Experiment gives Pb0.865Sn0.135Te (Fm-3m, rock-salt, transverse) an electron mass of 0.0175 m_e.